Some typical values of the band-gap energy are 0 eV for BiPd2, 0 eV for Pd2ZrIn, 1.6 eV for palladium sulfide and 0 eV for PdTh2.